Some typical values of the forbidden gap are 5.6 eV for LiGaO2 and 3.0 eV for MoO3.